formula, source, elastic constant C11 [GPa]
CdS (hexagonal (6mm)), lab-measured, 84.2
"Pb5(GeO4)(VO4)2 (hexagonal, 293 K)", lab-measured, 71